Experimental results

formula	superconducting temperature (lab-measured) [K]
EuBa2Cu3O7 (film, on MgO substrate)	88
YBaCaCu3O7 (onset; nominal O7)	83
Tl2Ca2Ba2Cu3O10 (I4/mmm, maximum value)	128
NaAlSi0.67Ge0.33 (P4/nmm, anti-PbFCl type)	5.6
Y0.9Ca0.1Ba2Cu3O6.87 (ceramic, orthorhombic)	83
Bi2Sr2CaCu2O8 (low-Tc phase (2212))	84
La1.85Ba0.15CuO4 (ceramic, approximate value)	30
GdBa2Cu3O7	92
Bi2Sr2Ca2Cu3O10 (zero resistance)	105
HgBa2CuO4 (Hg-1201)	94
TaS2 (P63/mmc, 2H, before ion bombardment)	0.8
V3Ga (Pm-3n, Cr3Si type, approximate, after ordering anneal)	16
Re0.7W0.3 (P42/mnm, sigma)	4.9
V0.3Re0.7 (Pm-3n, A15)	8.4
Cu2Mo6Se8 (PbMo6S8 type)	5.9
YBa2Cu3O7 (film, zero resistance, approximate, film on (100) SrTiO3 annealed at 850 C)	90
Re0.64Ta0.36	1.5
YBa2Cu3O7	91
TiRuP (P-62m, C22 (Fe2P type))	1.3
YBa2Cu3O7 (orthorhombic)	91
BaBi0.2Pb0.8O3 (CaTiO3 type)	13
Mo2N (Pm-3m, Fe4N type)	5
NbPRh (C37-oP12 (Co2Si type))	4.1
Tl2Ba2Ca2Cu3O10 (ceramic, 2223, tetragonal, zero resistance; annealed 10 h at 750 C in sealed evacuated quartz; nominal Tl1.7Ba2Ca2.3Cu3Oz)	123
MoRe3 (A12)	9.9
C8Rb (stage 1)	0.026
LuBa2Cu3O7	90
Ni0.20V0.80 (Pm-3n, A15)	0.57
Cr3Ru	3.4
Pb	7.2
La1.45Nd0.4Sr0.15CuO4 (zero resistance, oxygen content 4-y)	9
CeNi2B2C	0.1